Values from experiment

TeCl4 (relative to I-125 in Cu source, for Te) by measurement -> isomer shift 1.2 mm/s